Laboratory data

Task: give the experimental result for Sm3Ga5O12 (Ia-3d, garnet, Hill average of single-crystal elastic constants, 293 K).
Answer: longitudinal speed of sound 6.421 km/s

Task: give the experimental result for Mg (hcp).
Answer: longitudinal speed of sound 5.78 km/s

Task: give the experimental result for MgSiO3 (perovskite, isotropic aggregate value).
Answer: longitudinal speed of sound 10.93 km/s

Q: What longitudinal speed of sound has been measured for Zr0.92Y0.16O2.08 (Fm-3m, fluorite, Hill average of single-crystal elastic constants, 298 K)?
A: 7.168 km/s.

Q: What longitudinal speed of sound has been measured for SiO2 (along [001])?
A: 6.32 km/s.

Task: give the experimental result for InSb (along [100], 293 K).
Answer: longitudinal speed of sound 3.39 km/s

Task: give the experimental result for NaClO3 (along [100], 293 K).
Answer: longitudinal speed of sound 4.47 km/s

Task: give the experimental result for Mg1.78Fe0.22SiO4 (Pnma, polycrystal, olivine structure, bulk density 3.34 g/cm3).
Answer: longitudinal speed of sound 8.45 km/s

Q: What longitudinal speed of sound has been measured for Pd77.5Cu6Si16.5 (amorphous, 298 K)?
A: 4.6 km/s.

Q: What longitudinal speed of sound has been measured for LiBaF3 (Hill average of single-crystal constants, 293 K)?
A: 5.082 km/s.

Task: give the experimental result for LiTaO3 (along [001]).
Answer: longitudinal speed of sound 6.15 km/s

Q: What longitudinal speed of sound has been measured for Cr (polycrystal, 293 K)?
A: 6.65 km/s.

Q: What longitudinal speed of sound has been measured for CaCO3 (R-3c, calcite)?
A: 6.41 km/s.

Q: What longitudinal speed of sound has been measured for SiO2 (amorphous, fused quartz)?
A: 5.93 km/s.

Q: What longitudinal speed of sound has been measured for CaCO3 (R-3c, calcite)?
A: 6.34 km/s.

Task: give the experimental result for CaSO4 (anhydrite).
Answer: longitudinal speed of sound 6.01 km/s

Q: What longitudinal speed of sound has been measured for Al (commercial-purity 2S-O)?
A: 6.35 km/s.